FeAsO4(H2O)0.75 by measurement -> magnetic order antiferromagnetic
CaFeSO (collinear order within each layer) by measurement -> magnetic order antiferromagnetic
La2CuO4 (Cmce, orthorhombic Bmab, nearly stoichiometric, insulating) by measurement -> magnetic order antiferromagnetic
TbMnO3 (orthorhombic) by measurement -> magnetic order antiferromagnetic
FeO (fcc cation lattice) by measurement -> magnetic order antiferromagnetic
Nd0.45Sr0.55MnO3 (perovskite, A-type layered) by measurement -> magnetic order antiferromagnetic
Fe2O3 (with weak ferromagnetism) by measurement -> magnetic order antiferromagnetic
YCrO3 (Pnma, weak ferromagnetism from spin canting) by measurement -> magnetic order antiferromagnetic
HoMn2H2 (C14-derived) by measurement -> magnetic order antiferromagnetic
NdBa2Cu3O6.1 (Cu spins) by measurement -> magnetic order antiferromagnetic
HoMo6S8 (Chevrel phase, also superconducting) by measurement -> magnetic order ferromagnetic
SmFe(CN)6(H2O)4 (orthorhombic) by measurement -> magnetic order ferrimagnetic
Co (Im-3m, film, bcc, epitaxially stabilised) by measurement -> magnetic order ferromagnetic
K2CuF4 (K2NiF4 type) by measurement -> magnetic order ferromagnetic
FeNi (P4/mmm, tetrataenite, from meteorite, about 50% Ni) by measurement -> magnetic order ferromagnetic
MnIn0.2Cr1.8S4 (Fd-3m, spinel) by measurement -> magnetic order ferrimagnetic